Values from experiment

YBa2Cu3O7 (Cu 2p3/2 main peak, for Cu) by measurement -> core-level binding energy 933.1 eV
RbF (3d5/2, for Rb) by measurement -> core-level binding energy 111.1 eV
BaTi0.96Fe0.04O3 (P4mm, ceramic, tetragonal perovskite, 1s, for O) by measurement -> core-level binding energy 529.73 eV
Te (4s, for Te) by measurement -> core-level binding energy 169.8 eV
YBa2Cu3O6.95 (orthorhombic, 5p3/2, relative to Fermi level, for Ba) by measurement -> core-level binding energy 13.3 eV
Hf (4s1/2, for Hf) by measurement -> core-level binding energy 538 eV
Fe3C (C 1s, for C) by measurement -> core-level binding energy 283.9 eV
SnO2 (film, 3d5/2, electron-beam evaporated film, for Sn) by measurement -> core-level binding energy 486.7 eV